Nb2GeC is a metal (Eg = 0 eV).

CsTaGeS5 exhibits a bandgap of 1.99 eV.